Reported measurements

In the laboratory, Sm2O3 (polycrystal, oxygen pressure 0.04 to 0.4 atm, for O, 973 to 1273 K) shows an activation energy of diffusion of 0.93 eV.